Values from experiment

Task: give the experimental result for AlN (P63mc, at 400 nm, wurtzite).
Answer: refractive index 2.2

Q: What refractive index has been measured for NaHF2 (at 589 nm, greatest principal value)?
A: 1.3.

Task: give the experimental result for Ca(NH4)2(PO3OH)2(H2O) (at 589 nm, mundrabillaite, synthetic, middle principal value).
Answer: refractive index 1.5

Q: What refractive index has been measured for NaPO3 (at 589 nm, least principal value)?
A: 1.5.

Q: What refractive index has been measured for Se (at 10600 nm, γ, hexagonal, in the basal plane, 296 K)?
A: 2.6.

Q: What refractive index has been measured for CaMoO4 (I41/a, at 589 nm, powellite, pink synthetic, presumably rare-earth doped, along c)?
A: 2.

Q: What refractive index has been measured for KAl3Si3O10(OH)2 (at 589 nm, muscovite, least principal value)?
A: 1.6.

Task: give the experimental result for KH2PO4 (at 630 nm, along c, 298 K).
Answer: refractive index 1.5

Q: What refractive index has been measured for PbO2 (at 589 nm)?
A: 2.2.

Q: What refractive index has been measured for CdS (at 630 nm, hexagonal 6mm, in the basal plane)?
A: 2.5.

Task: give the experimental result for Na4P2O6(H2O)10 (at 535 nm, middle principal value).
Answer: refractive index 1.5

Task: give the experimental result for TiO2 (film).
Answer: refractive index 2.4

Task: give the experimental result for Sn2P2S6 (at 1313 nm).
Answer: refractive index 2.8

Q: What refractive index has been measured for Mn5Si4O10(OH)6 (at 589 nm, bementite)?
A: 1.6.

Q: What refractive index has been measured for GaAs (at 488 nm, 298 K)?
A: 4.4.

Task: give the experimental result for BN (F-43m, at 589 nm, zinc-blende).
Answer: refractive index 2.1